| composition | bond length [Å], lab-measured |
|---|---|
| BaSe (for Ba-Se) | 3.3 |